Values from experiment

| composition | elastic constant C44 [GPa], experimental |
|---|---|
| Si | 79.56 |
| BaSO4 (barytes) | 12 |
| Ti0.7163Cr0.2837 (β, brine quenched, 298 K) | 47.7 |
| Cu0.9484Si0.0516 | 74.9 |
| MgO (Fm-3m, periclase, adiabatic, 298 K) | 155 |
| Mg (hexagonal, adiabatic, 298 K) | 17 |
| Ba(NO2)2(H2O) (hexagonal) | 11.2 |
| TiAl (γ) | 109 |
| Pd (adiabatic, 293 K) | 71.2 |
| Ni (adiabatic, 0 K) | 131.7 |
| Be (hexagonal, 298 K) | 163 |
| Ni | 121 |
| HgSe | 23 |
| Mg2SiO4 (forsterite, 300 K) | 67.2 |
| Ag3AsS3 (proustite) | 9.12 |
| SiO2 (amorphous, 296 K) | 30.966 |
| GaN (P63mc, wurtzite) | 103 |
| Al (adiabatic, 573 K) | 23.85 |
| ZnS (cubic, 298 K) | 46.3 |
| Ni3Ge (Pm-3m, L12) | 103 |
| CsCl (Pm-3m, CsCl type, 298 K) | 8 |
| K2.89Li1.55Nb5.11O15 (tetragonal, constant electric field) | 68 |
| MgO (cubic, 298 K) | 154.6 |
| Al2O3 (trigonal, 298 K) | 146 |